The band gap in lanthana (La2O3) amounts to 6.0 eV.

Lanthanum monotelluride is a metallic conductor, and has no band gap.

Consider CsZnLaTe3, which has a band gap of about 2.12 eV.

La3SnGa5O14's band gap is 4.6 eV.